Experimental results

formula & method & unit cell \\
\hline
Mg(UO2)3(MoO4)4(H2O)8 & experiment & a = 17.105 Å, b = 13.786 Å, c = 10.908 Å \\
DyAl (Pm-3m, CsCl type) & experiment & a = 3.683 Å \\
Tb0.4Dy0.6Al2 & experiment & a = 7.84 Å \\
AuTeI (monoclinic) & experiment & a = 7.245 Å, b = 7.622 Å, c = 7.313 Å \\
Ni(NH3)6I2 (J1_1 (K2PtCl6 type)) & experiment & a = 10.9 Å \\
K4.5Sn4(OH)0.5(NH3)1.75 & experiment & a = 16.775 Å, b = 13.712 Å, c = 26.038 Å \\
MgCl2(H2O)6 (MgCl2·6H2O type, monoclinic, 296 K) & experiment & a = 9.9 Å, b = 7.15 Å, c = 6.1 Å \\
Lu2SiO5 (monoclinic) & experiment & a = 14.277 Å, b = 6.64 Å \\
K2LiAlF6 (R-3m, 12L elpasolite, Cs2NaCrF6 type, high-temperature form) & experiment & a = 5.61 Å, c = 27.5 Å \\
Al2O3 (R-3c, α, 1076 K) & experiment & a = 4.785 Å, c = 13.068 Å \\
Ta0.50V0.50 (Im-3m, A2) & experiment & a = 3.182 Å \\
Na3.34Sr2.66InAs4 (hexagonal, 200 K) & experiment & a = 9.743 Å, c = 7.605 Å \\